NiAl (298 K) by measurement -> unit cell a = 2.887 Å
Al2Mg0.5Gd0.5 (P63/mmc) by measurement -> unit cell a = 5.525 Å
Ca6Al2(OH)12(SO4)3(H2O)26 (P31c, ettringite) by measurement -> unit cell a = 11.26 Å, c = 21.48 Å
SrLaCoO4 (I4/mmm, K2NiF4 type) by measurement -> unit cell a = 3.8 Å, c = 12.5 Å